Measurements on Rb2Ni(SO4)2(H2O)6 (at 687 nm, greatest principal value) yield a refractive index of 1.5.
By experiment, one obtains for Mg1.603Fe0.397SiO4 (Pnma, at 589 nm, olivine, natural crystal, Fe includes minor Mn, least principal value) a refractive index of 1.7.
Measurements on TiN0.2C0.8 (at 400 nm) yield a refractive index of 2.
Measurements on Mn3(AsO4)(OH)3(H2O) (at 589 nm, hemafibrite, middle principal value) yield a refractive index of 1.9.
Measurements on TiO2 (P42/mnm, at 589 nm, rutile, mean of the principal indices) yield a refractive index of 2.7.
By experiment, one obtains for Mg6Fe2(OH)16CO3(H2O)4 (at 589 nm, sjögrenite, hexagonal, in the basal plane) a refractive index of 1.6.
By experiment, one obtains for CaMn(HAsO4)2(H2O)2 (at 589 nm, least principal value) a refractive index of 1.6.
By experiment, one obtains for LiNbO3 (R3c, at 600 nm, 0.5 wt% MgO added, in the basal plane, 298 K) a refractive index of 2.3.
Measurements on MgF2 (at 1000 nm, in the basal plane) yield a refractive index of 1.4.
By experiment, one obtains for CaMg(CO3)2 (R-3, at 589 nm, dolomite, along c) a refractive index of 1.5.
Measurements on KHCO3 (at 589 nm, monoclinic, single index listed) yield a refractive index of 1.5.
Measurements on Y3Al5O12 (ceramic, garnet, transparent laser-grade ceramic) yield a refractive index of 1.8.
By experiment, one obtains for CdSe (P63mc, at 10600 nm, wurtzite, along c) a refractive index of 2.4.
By experiment, one obtains for CaSnOSiO4 (at 589 nm, greatest principal value) a refractive index of 1.8.
By experiment, one obtains for As2S3 (at 560 nm, thin-film databook value) a refractive index of 2.7.
By experiment, one obtains for Na2Co(SO4)2(H2O)4 (at 589 nm, least principal value) a refractive index of 1.5.
By experiment, one obtains for MgF2 (at 1500 nm, in the basal plane) a refractive index of 1.4.
By experiment, one obtains for MgB2O4(H2O) (at 589 nm, orthorhombic) a refractive index of 1.5.
By experiment, one obtains for W (at 563.6 nm) a refractive index of 3.5.
By experiment, one obtains for CaCO3 (R-3c, at 1497 nm, calcite, along c, 293 K) a refractive index of 1.5.
By experiment, one obtains for Na3AsO4(H2O)12 (at 671 nm, along c) a refractive index of 1.5.
By experiment, one obtains for Mn3Al2(SiO4)3 (at 671 nm, spessartine, natural mineral) a refractive index of 1.8.
Measurements on NaCa3(UO2)(CO3)3(SO4)F(H2O)10 (at 589 nm, schröckingerite, least principal value) yield a refractive index of 1.5.
Measurements on Na3HP2O6(H2O)9 (at 671 nm, greatest principal value) yield a refractive index of 1.5.